Q: What elastic constant C13 has been measured for GaS (P63/mmc, β)?
A: 15 GPa.

Q: What elastic constant C13 has been measured for ZnO (hexagonal, class 6mm)?
A: 105 GPa.

Task: give the experimental result for Al2O3.
Answer: elastic constant C13 116 GPa

Task: give the experimental result for SiO2 (β quartz, 873 K).
Answer: elastic constant C13 32 GPa